- W (nominal value, reference material for 2-3000 K): thermal conductivity (lab-measured) 173 W/(m K)
- Pb (99.9% chemical lead, 293 K): thermal conductivity (lab-measured) 35 W/(m K)
- Al2O3 (ceramic, 99.5% purity, 773 K): thermal conductivity (lab-measured) 9 W/(m K)
- BeO (ceramic, 773 K): thermal conductivity (lab-measured) 75 W/(m K)
- CaF2 (Fm-3m, fluorite, 83 K): thermal conductivity (lab-measured) 38.9 W/(m K)
- SiC (ceramic): thermal conductivity (lab-measured) 58.62 W/(m K)
- Cu (373 to 1110 K): thermal conductivity (lab-measured) 359 W/(m K)
- In (face-centered tetragonal, 273 K): thermal conductivity (lab-measured) 83.7 W/(m K)
- SrHfO3 (polycrystal, orthorhombic perovskite, corrected to full density, 298 K): thermal conductivity (lab-measured) 5.2 W/(m K)
- H2 (solid, para-hydrogen with 0.5% ortho, 10 K): thermal conductivity (lab-measured) 3 W/(m K)
- ThO2 (Fm-3m, fluorite, 673 K): thermal conductivity (lab-measured) 6 W/(m K)
- Cu (typical value, 298 K): thermal conductivity (lab-measured) 380 W/(m K)
- AgCl (face centered cubic): thermal conductivity (lab-measured) 1.15 W/(m K)
- TaC0.7 (approximate value, 293 K): thermal conductivity (lab-measured) 11.3 W/(m K)
- GaAs (undoped, lattice thermal conductivity): thermal conductivity (lab-measured) 45 W/(m K)
- Al2O3 (corrected to zero porosity, 373 K): thermal conductivity (lab-measured) 30.3 W/(m K)
- U (298 K): thermal conductivity (lab-measured) 25.121 W/(m K)
- Co (500 K): thermal conductivity (lab-measured) 70 W/(m K)
- UN (1600 K): thermal conductivity (lab-measured) 25 W/(m K)
- MgO (cubic): thermal conductivity (lab-measured) 74.4 W/(m K)
- Cu2O (299 K): thermal conductivity (lab-measured) 5.58 W/(m K)
- Al2O3 (ceramic, 3-7% porosity, 373 K): thermal conductivity (lab-measured) 28.9 W/(m K)
- GdVO4 (I41/amd, zircon, Nd-doped): thermal conductivity (lab-measured) 11.4 W/(m K)
- BaY2F8 (C2/m, monoclinic, 300 K): thermal conductivity (lab-measured) 3.5 W/(m K)